Reported measurements

compound, source, standard entropy [J/(mol K)]
MoI2 (298 K), lab-measured, 167